Measured properties

composition & method & density [g/cm³] \\
\hline
PuF4(H2O)2.5 (298 K) & experiment & 4.87 \\
AgMnO4 (monoclinic) & experiment & 4.49 \\
Mn7(OH)2(SiO4)3 (leucophoenicite) & experiment & 3.8 \\
Na2NiTiO4 (R-3m, NaFeO2 type) & experiment & 4.29 \\
Mg2GeO4 (Fd-3m, spinel, 298 K) & experiment & 4.389 \\
FeO (293 K) & experiment & 5.8 \\
FeO(OH) (lepidocrocite (gamma), mineral specific gravity) & experiment & 4.1 \\
Co3O4 (cubic, 298 K) & experiment & 6.07 \\
La2(MoO4)3 (289 K) & experiment & 4.77 \\
Ag3AsS3 (proustite) & experiment & 5.62 \\
K2CS3(H2O) (P21/c, X-ray density) & experiment & 1.83 \\
GeNiPd (PbFCl type, X-ray density) & experiment & 9.74 \\
MgAl2O4 & experiment & 3.57 \\
K2Au2SnS4 (triclinic, X-ray density) & experiment & 4.941 \\
Li7Sn2 (Cmmm, Ge2Li7 type) & experiment & 2.99 \\
(NH4)5Mo2Cl9(H2O) (Cmc21, X-ray density) & experiment & 2.25 \\
SiO2 (amorphous, glass) & experiment & 2.203 \\
Ca3(PO4)2 (whitlockite, natural crystal, minor Fe, Mg, Mn for Ca) & experiment & 3.12 \\
PdBr2 (P21/c, monoclinic P2_1/c) & experiment & 5.38 \\
MnNb2O6 (manganocolumbite) & experiment & 5.28 \\
As (rhomboedrisch) & experiment & 5.73 \\
K2NaAlF6 (elpasolite, given as specific gravity) & experiment & 2.99 \\
Mn2SiO4 (tephroite) & experiment & 4.044 \\
SiO2 (amorphous, drawn silica fibre, 298 K) & experiment & 2.2 \\